Values from experiment

formula	bond length (measured) [Å]
UO2(NO3)2(H2O)6 (water 2, H2, for O-H)	0.93
KAl3Si3O10(OH)2 (C2/c, powder, muscovite 2M1, mean over tetrahedral site T1, shared by Si and Al, for Si-O, 293 K)	1.689
K2FeF5 (average, terminal F, for Fe-F)	1.882
PbTiO3 (P4mm, tetragonal, short Pb-O2 bond, for Pb-O)	2.51
SiO2 (Fd-3, dodecasil-3C, average, apparent distance with disordered oxygen, for Si-O)	1.565
UOs2 (Fd-3m, MgCu2 type (C15), for U-Os, 297 K)	3.1148
Tb (P63/mmc, hcp (A3), for Tb-Tb, 298 K)	3.526
Li (P63/mmc, hcp, for Li-Li, 78 K)	3.11
Pb0.977Ba0.013Sr0.010SO4 (anglesite, mean over sulphate tetrahedron, for S-O)	1.49
KBi2 (Fd-3m, MgCu2 type, for K-K)	4.11
RhBe6.6 (P-6m2, hexagonal, related to CaZn5 type, for Rh-Be)	2.274
KZnF3 (Pm-3m, cubic perovskite, for Zn-F)	2.028
Cs2NaVO4 (P21/m, VO4 tetrahedron, for V-O)	1.72
Ca3(VO4)2 (average over E2 tetrahedron, for V-O)	1.7
SmTaO4 (C2/c, shortest of three distances, for Ta-O)	1.84
EuCo2P2 (I4/mmm, ThCr2Si2 type, for Co-Co)	2.66